Values from experiment

NiSO4(H2O)7 (orthorhombic, 298 K) was studied experimentally, and its elastic constant C23 equals 20.1 GPa.
As measured, Al4SiO8 (mullite, 298 K) is found to have an elastic constant C23 of 121.9 GPa.
As measured, CaMgSi2O6 (diopside) is found to have an elastic constant C23 of 57 GPa.
HIO3 (orthorhombic, 293 K) was studied experimentally, and its elastic constant C23 equals 5.5 GPa.
As measured, Al2O3 (R-3c, sapphire) is found to have an elastic constant C23 of 114 GPa.
Fe2SiO4 (400 K) was studied experimentally, and its elastic constant C23 equals 97.4 GPa.
Co2SiO4 (olivine, 298 K) was studied experimentally, and its elastic constant C23 equals 103 GPa.
FeSiO3 (ferrosilite, 298 K) was studied experimentally, and its elastic constant C23 equals 55 GPa.